Measured properties

[experimental] K (enthalpy of atomization at 298 K, 298 K): cohesive energy = 89 kJ/mol
[experimental] Rb (sublimation enthalpy): cohesive energy = 86 kJ/mol
[experimental] In (standard atomization enthalpy): cohesive energy = 244 kJ/mol
[experimental] Mg (standard enthalpy of atomisation, 298 K): cohesive energy = 147 kJ/mol
[experimental] Mg (enthalpy of atomisation at 298 K, 298 K): cohesive energy = 149 kJ/mol
[experimental] Co (standard enthalpy of atomization): cohesive energy = 425 kJ/mol
[experimental] Xe (solid, enthalpy of sublimation, not extrapolated to 0 K): cohesive energy = 15.4 kJ/mol
[experimental] Co (P63/mmc, hcp, standard enthalpy of atomization, 298 K): cohesive energy = 428 kJ/mol
[experimental] Rh (enthalpy of atomization at 298 K, 298 K): cohesive energy = 556 kJ/mol
[experimental] Zr (enthalpy of atomization at 298 K, 298 K): cohesive energy = 609 kJ/mol
[experimental] Na2SO4 (enthalpy of atomisation at 298.15 K, 298.15 K): cohesive energy = 2877.2 kJ/mol
[experimental] W (heat of atomization at 298 K, 298 K): cohesive energy = 837 kJ/mol